Laboratory data

## Bi2Pb0.3Sr2Ca2Cu3O10.2347 (ceramic, Bi-2223, orthorhombic, nominal composition, sample 80% Bi-2223 with Bi-2212, sintered at 830 C)
Experimental results
superconducting temperature: 112 K

## U0.9669Th0.0331Be13 (approximate, upper of two transitions)
Experimental results
superconducting temperature: 0.6 K

## Cr3Ir
Experimental results
superconducting temperature: 0.168 K

## NbN0.961 (49 at.% N, nitrided wire)
Experimental results
superconducting temperature: 15.63 K

## Rh (Fm-3m, fcc)
Experimental results
superconducting temperature: 0.000325 K

## NbC0.828 (cubic)
Experimental results
superconducting temperature: 2.4 K

## Ta5Mo35W5Re35Ru20 (tetragonal)
Experimental results
superconducting temperature: 6.29 K

## FeSe0.5Te0.5
Experimental results
superconducting temperature: 14.5 K